Ir4Sc5Si10 is metallic, so its band gap is 0 eV.

LaIrP is a metal, with no band gap.

IrTi is a metal, with no band gap.

IrSiY is a metal, with no band gap.